Measured properties

formula	electronic permittivity (measured)
GaSb	14.4
KCl	2.19
ZnS (ZnS structure)	5
SrO (Fm-3m, NaCl type)	3.31